compound, source, formation enthalpy [kJ/mol]
PtO (298 K), lab-measured, -56.52
"Cr7C3 (film, hexagonal, 298 K)", lab-measured, -190.65
"Li2O (cubic, 298.15 K)", lab-measured, -597.9
TiP (298 K), lab-measured, -282.8
"HgO (red, orthorhombic, 298 K)", lab-measured, -90.83
LaPb2, lab-measured, -180.8
"AuSn (hexagonal, 298 K)", lab-measured, -30.5
ReCl3 (298 K), lab-measured, -264